Experimental results

composition	linear thermal expansion coefficient (experimental) [10⁻⁶/K]
Th3P4	11
YbB6 (cubic)	5.8
TiO2 (along c)	10
HfMo2O8 (trigonal, along a, 298 to 973 K)	-6.6